Reported measurements

- Ba2NaNb5O15 (mm2, eps22, clamped, along b): static permittivity (measured) 227